Measured properties

As measured, As (rhombohedral, low-temperature limit (0 K), calorimetric) is found to have a Debye temperature of 282 K. As measured, SmS (black, calculated from measured sound velocities, elastic) is found to have a Debye temperature of 267 K. As measured, SiO2 (hexagonal, elastic) is found to have a Debye temperature of 602 K. As measured, TlCl (Pm-3m, CsCl type, Hill average from single-crystal constants, elastic, 300 K) is found to have a Debye temperature of 126 K. Tc (P63/mmc, hcp) was studied experimentally, and its Debye temperature equals 454 K. Np (orthorhombic, low-temperature value) was studied experimentally, and its Debye temperature equals 188 K. As measured, Pt (effective value at T near half the Debye temperature, calorimetric) is found to have a Debye temperature of 225 K. Pb (Fm-3m, fcc) was studied experimentally, and its Debye temperature equals 102 K. As measured, NH4Cl (CsCl type, calorimetric) is found to have a Debye temperature of 285 K. As measured, PbF2 (Fm-3m, β) is found to have a Debye temperature of 218 K. Ba8Ga16Si30 (type-I clathrate, calorimetric) was studied experimentally, and its Debye temperature equals 430 K. As measured, NaBr (low-temperature limit, near 0 K, calorimetric) is found to have a Debye temperature of 225 K. As measured, Sn (gray, chosen to fit specific heat at 100-300 K, calorimetric, 100 to 300 K) is found to have a Debye temperature of 240 K. As measured, B (Debye fit where heat capacity is half the Dulong-Petit value, calorimetric) is found to have a Debye temperature of 1250 K. As measured, Cu (cubic, elastic, 0 K) is found to have a Debye temperature of 344 K. As measured, Tl2Ba2CuO6 (polycrystal, Tl-2201, low-temperature limit, calorimetric) is found to have a Debye temperature of 238 K. As measured, Ca (from heat capacity near T = half theta, calorimetric) is found to have a Debye temperature of 230 K. Zn (average over temperature range of specific-heat data, calorimetric) was studied experimentally, and its Debye temperature equals 240 K. As measured, Ba8Au4.10Si41.90 (type-I clathrate, calorimetric) is found to have a Debye temperature of 412 K. Se (trigonal, low-temperature limit, calorimetric) was studied experimentally, and its Debye temperature equals 160 K. As measured, Tb is found to have a Debye temperature of 170 K. NaCl (Fm-3m, rock salt, Debye fit to specific heat over the temperature range, calorimetric, 25 to 664 K) was studied experimentally, and its Debye temperature equals 281 K. C (graphite) was studied experimentally, and its Debye temperature equals 412 K. KBr (Fm-3m, NaCl type, diffraction, 298 K) was studied experimentally, and its Debye temperature equals 162 K. V (purity > 99.98%, calorimetric) was studied experimentally, and its Debye temperature equals 380 K. LaNi (Cmcm, CrB type, from Bloch-Grüneisen fit to resistivity, resistivity) was studied experimentally, and its Debye temperature equals 166 K. InSe (hexagonal) was studied experimentally, and its Debye temperature equals 190 K. As measured, Bi2Te3 (R-3m) is found to have a Debye temperature of 155 K. RbCl was studied experimentally, and its Debye temperature equals 165 K. As measured, GeTe (trigonal, distorted NaCl, three-dimensional Debye fit, 50 K to room temperature, calorimetric) is found to have a Debye temperature of 205 K. Al (best fit of Debye curve to heat capacity over the range, calorimetric, 19 to 773 K) was studied experimentally, and its Debye temperature equals 398 K. As measured, Ba8Zn5.7Ge40.0 (resistivity) is found to have a Debye temperature of 210 K.